Experimental results

## BaSe (Fm-3m, NaCl structure, at X, 2 K)
Measured results
smallest direct gap: 3.66 eV

## BiOCl (optical absorption, 298 K)
Measured results
smallest direct gap: 3.5 eV